By experiment, one obtains for CaC2 (298 K) a formation enthalpy of -59.41 kJ/mol.
By experiment, one obtains for Ag2Se (α (naumannite)) a formation enthalpy of -41.12 kJ/mol.